Values from experiment

- Th3As4 (I-43d, Th3P4 type): unit cell (lab-measured) a = 8.85 Å
- PbN2S2(NH3) (monoclinic): unit cell (lab-measured) b = 16.3 Å
- FeO(OH) (orthorhombic, from fit to thermal expansion data, at 0 C, 273 K): unit cell (lab-measured) a = 4.57 Å, b = 9.95 Å, c = 3.02 Å
- CdBr2 (hexagonal): unit cell (lab-measured) a = 3.95 Å, c = 18.67 Å
- Fe3(Cr(CN)6)2(H2O)6 (powder): unit cell (lab-measured) a = 10.43 Å
- PuOCl (P4/nmm, PbFCl type): unit cell (lab-measured) c = 6.79 Å
- Mo2As3 (Mo2As3 type, monoclinic): unit cell (lab-measured) a = 13.33 Å, b = 3.23 Å, c = 9.64 Å
- TiO2 (I41/amd, powder, anatase, 673 K): unit cell (lab-measured) a = 3.8 Å, c = 9.55 Å
- K2(VO)3(PO4)2F2(H2O)2: unit cell (lab-measured) a = 7.3 Å, b = 8.93 Å, c = 10.09 Å
- Pr5Ir4Sn10 (P4/mbm, Sc5Co4Si10 type): unit cell (lab-measured) a = 13.99 Å, c = 4.63 Å
- Pt2FeCu (P4/mmm, tulameenite): unit cell (lab-measured) a = 3.9 Å, c = 3.58 Å
- Fe0.34Co0.66 (Im-3m, film, bcc, epitaxial on GaAs(001), above 4 monolayers): unit cell (lab-measured) a = 2.87 Å
- Tl2(Ba0.8Sr0.2)2Ca2Cu3O10 (I4/mmm, powder, Tl-2223, nominal formula, refined Tl content 1.76, 298 K): unit cell (lab-measured) a = 3.85 Å, c = 35.48 Å
- W (Im-3m, bcc): unit cell (lab-measured) a = 3.16 Å
- NH4CaGa(OH)6Mo6O18(H2O)10 (powder, orthorhombic): unit cell (lab-measured) a = 18.15 Å, b = 15.16 Å, c = 9.63 Å
- ZrSiO4 (I41/a, scheelite): unit cell (lab-measured) a = 4.71 Å
- Sm3S4 (stoichiometric sample, smaller lattice constant): unit cell (lab-measured) a = 8.52 Å
- ZrSe3 (monoclinic): unit cell (lab-measured) a = 5.41 Å, b = 3.75 Å, c = 9.44 Å
- As2O3 (Fd-3m, arsenolite): unit cell (lab-measured) a = 11.07 Å
- PrCo0.5Ge1.5 (P6/mmm, AlB2 type): unit cell (lab-measured) a = 4.16 Å, c = 4.19 Å
- KCrV2O7 (powder, monoclinic): unit cell (lab-measured) c = 6.89 Å
- Na6Mg(SO4)4 (vanthoffite): unit cell (lab-measured) a = 9.8 Å, b = 9.22 Å, c = 8.2 Å
- Tl4GeSe4 (monoclinic): unit cell (lab-measured) a = 11.67 Å, b = 7.32 Å, c = 25.6 Å
- Zn0.985Cd0.015 (P63/mmc, A3 (hcp), solubility limit): unit cell (lab-measured) a = 2.67 Å, c = 4.96 Å
- Mo2C (orthorhombic): unit cell (lab-measured) a = 4.72 Å, b = 6 Å, c = 5.2 Å
- CoTe2 (orthorhombic): unit cell (lab-measured) a = 5.31 Å, b = 6.31 Å, c = 3.89 Å
- ZrSiSe (P4/nmm, PbFCl type): unit cell (lab-measured) a = 3.63 Å, c = 8.36 Å
- VC0.83 (δ', trigonal, ordered): unit cell (lab-measured) c = 14.43 Å
- TbB4 (P4/mbm, UB4 type): unit cell (lab-measured) a = 7.12 Å, c = 4.03 Å
- BaMnSnS4 (orthorhombic): unit cell (lab-measured) a = 21.55 Å
- Bi2Sr2CuO6 (Bi2201, orthorhombic): unit cell (lab-measured) a = 5.37 Å, b = 5.36 Å, c = 24.6 Å
- Bi2S3 (orthorhombic): unit cell (lab-measured) a = 11.17 Å, b = 11.32 Å, c = 3.99 Å